Laboratory data

MgAlPO5 (α, monoclinic) by measurement -> monoclinic angle β 98 °
H3PO4 (monoclinic) by measurement -> monoclinic angle β 95 °
Na3.6K3.76Al8Si8O32(H2O)9.86 (amicite, I121 setting, cell choice 3) by measurement -> monoclinic angle β 88 °
Ba14CaN6Na21 (293 K) by measurement -> monoclinic angle β 129 °
Pt3Te4 (Pt3Te4 type, monoclinic) by measurement -> monoclinic angle β 101 °
K2Nb(O2)F5(H2O) (monoclinic) by measurement -> monoclinic angle β 102 °
Hg4SbO3(OH)3 (shakhovite) by measurement -> monoclinic angle β 99 °
Ho2S3 (δ) by measurement -> monoclinic angle β 99 °
MgSO4(H2O) (kieserite) by measurement -> monoclinic angle β 116 °
SrCs2P2O7 by measurement -> monoclinic angle β 118 °
Na5Al5Si19O48(H2O)12 (dachiardite) by measurement -> monoclinic angle β 108 °
Fe(OH)(SO4)(H2O)2 (butlerite) by measurement -> monoclinic angle β 108 °
Ca(UO2)2(SiO3)2(OH)2(H2O)5 (beta-uranophane) by measurement -> monoclinic angle β 91 °
Sr2EuMoO6 (rock-salt-ordered double perovskite) by measurement -> monoclinic angle β 90 °
MgUO2(SO4)2(H2O)11 by measurement -> monoclinic angle β 102 °
Mn3(PO4)2(H2O)4 (metaswitzerite) by measurement -> monoclinic angle β 97 °
Cs11O3 by measurement -> monoclinic angle β 100 °
V2O3 (monoclinic, insulating phase, below transition temperature, I2/a cell) by measurement -> monoclinic angle β 97 °
Na5P3O10 (II) by measurement -> monoclinic angle β 93 °
MnBr2(H2O)4 (P21/n setting) by measurement -> monoclinic angle β 99 °
Cs4Pu(SO4)4(H2O)2 by measurement -> monoclinic angle β 92 °
Mg2P4O12 (Cu2P4O12 type cyclotetraphosphate) by measurement -> monoclinic angle β 119 °
Pb(UO2)SiO4(H2O) (kasolite) by measurement -> monoclinic angle β 104 °
Pb3(SeO4)(TeO3)2 (monoclinic) by measurement -> monoclinic angle β 108 °